Values from experiment

Researchers measured AgI (α (bcc iodine lattice), high-temperature phase, stable above 147 C) and found that its unit cell is a = 5.06 Å.
Researchers measured GaN (F-43m, film, zincblende, MBE film on MgO(001)) and found that its unit cell is a = 4.531 Å.
When TiN (fcc) is measured, the unit cell is a = 4.24 Å.
Researchers measured NbB (CrB type) and found that its unit cell is a = 3.298 Å, b = 8.724 Å, c = 3.166 Å.
Researchers measured HCl (I, face-centred cubic, 103 K) and found that its unit cell is a = 5.466 Å.
Researchers measured AcBr3 (P63/m, Y(OH)3 type) and found that its unit cell is a = 8.07 Å, c = 4.69 Å.
When Fe (Im-3m, δ, bcc, 1667 K) is measured, the unit cell is a = 2.941 Å.
When Cd3Ce (probably Fe3Al type (D0_3), originally reported as B32 structure) is measured, the unit cell is a = 7.228 Å.
When TaS2 (octahedral coordination) is measured, the unit cell is a = 3.36 Å, c = 5.9 Å.
Researchers measured Fe3O4 (magnetite, natural mineral from schist) and found that its unit cell is a = 8.394 Å.
Researchers measured PbCr2S4 (hexagonal) and found that its unit cell is c = 3.475 Å.
Researchers measured U3O8 (α, orthorhombic) and found that its unit cell is a = 6.72 Å, b = 11.96 Å, c = 4.15 Å.